Laboratory data

composition, source, bond length [Å]
"La (P63/mmc, hexagonal closest packed (A3), shorter of two near-neighbour distances, for La-La)", experimental, 3.727